Laboratory data

By experiment, one obtains for SiO2 (amorphous, film, approximate value, 300 K) a thermal conductivity of 0.01 W/(cm K). Measurements on MoSi2 (I4/mmm, tetragonal, 300 K) yield a thermal conductivity of 0.485 W/(cm K). By experiment, one obtains for MgAl2O4 (γ, 298 K) a thermal conductivity of 0.24 W/(cm K). Measurements on Au (purity at least 99.9%, 1100 K) yield a thermal conductivity of 2.71 W/(cm K). By experiment, one obtains for Ta (3000 K) a thermal conductivity of 0.665 W/(cm K). Measurements on U0.8Pu0.2N (Fm-3m, rock-salt, up to 1270 K) yield a thermal conductivity of 0.19 W/(cm K). By experiment, one obtains for ZnS (F-43m, zinc blende) a thermal conductivity of 0.17 W/(cm K). By experiment, one obtains for LiAlSi4O10 (petalite, 357.8 K) a thermal conductivity of 0.0268 W/(cm K). Measurements on Al2O3 (R-3c, ceramic, α, 99.9% pure, grain size 15-45 um, 293 K) yield a thermal conductivity of 0.39 W/(cm K). Measurements on InP (F-43m, zincblende, 300 K) yield a thermal conductivity of 0.7 W/(cm K). Measurements on C (Fd-3m, diamond, type I, maximum against temperature, 83 K) yield a thermal conductivity of 24 W/(cm K). Measurements on Pt (high-purity, 600 K) yield a thermal conductivity of 0.732 W/(cm K).